Values from experiment

| composition | density [g/cm³], experimental |
|---|---|
| CuGd3SnS7 (hexagonal, calculated from X-ray cell) | 5.69 |
| RbMnCl3 (P63/mmc, hexagonal, hexagonal BaTiO3 type) | 3.09 |
| CaEr2Se4 (rhombohedral CaHo2Se4 type) | 5.88 |
| Na2Si2O5 (amorphous) | 2.486 |
| GdBa2HfO5.5 (Fm-3m) | 7.925 |
| W2C (β) | 17.2 |
| MgAl2(PO4)2(OH)2 (lazulite, natural gem material) | 3.09 |
| BaBe(PO4)F (I41/amd, babefphite) | 4.31 |
| K2Ca2(SO4)3 (calcium langbeinite) | 2.68 |
| LiCa2Mn2Si5O14(OH) (lithiomarsturite, measured specific gravity, natural sample) | 3.32 |
| U2O5 (monoclinic) | 10.5 |
| Pu (Im-3m, ε, bcc, 763 K) | 16.48 |
| CsBr (Pm-3m) | 4.49 |
| MnFe2O4 (jacobsite, spinel) | 5.1 |
| PSBr3 (290 K) | 2.85 |
| V2O3 (rhombohedral, 298 K) | 4.843 |
| Ag2S (argentite, printed as specific gravity) | 7.1 |
| LiMn2O4 (Fd-3m, spinel, theoretical (crystal) density) | 4.2 |
| Y6Si2.5S14 (hexagonal, 173 K) | 3.749 |
| Cs4Ge4S10(H2O)3 (monoclinic, experimental density) | 3.04 |
| Ca2.93Al1.97(OH)9.44(SiO4)0.64 (Ia-3d, katoite, X-ray density) | 2.73 |
| CaAl2Si4O12(H2O)2 (wairakite, natural sample, minor Na) | 2.26 |
| MgCO3 (trigonal) | 3.04 |
| Bi2Te3 | 7.856 |